Researchers measured In (A6, 293 K) and found that its unit cell is a = 4.58 Å.

When K2ThF6 is measured, the unit cell is a = 6.58 Å, c = 3.82 Å.

Researchers measured Sr2IrO4 (I41/acd, powder, tetragonal) and found that its unit cell is a = 5.497 Å, c = 25.807 Å.

Researchers measured SbCl3 and found that its unit cell is a = 6.37 Å, b = 8.12 Å, c = 9.47 Å.

Researchers measured ZnSe (cF8) and found that its unit cell is a = 5.66 Å.

When CdO (298 K) is measured, the unit cell is a = 4.695 Å.

When NbNiP2 (orthorhombic) is measured, the unit cell is a = 5.415 Å, b = 3.348 Å, c = 12.162 Å.

When AlNi2Si (P213, B20) is measured, the unit cell is a = 4.537 Å.

Researchers measured CdIn2Se4 (298 K) and found that its unit cell is a = 5.823 Å, c = 5.823 Å.

Researchers measured Fe0.5Ni0.5S2 (Pa-3, pyrite) and found that its unit cell is a = 5.56 Å.

When K2UF6 (β1-Na2ThF6 type) is measured, the unit cell is a = 6.54 Å.

Researchers measured AgTlPbAs2S5 (hatchite, triclinic) and found that its unit cell is b = 7.81 Å.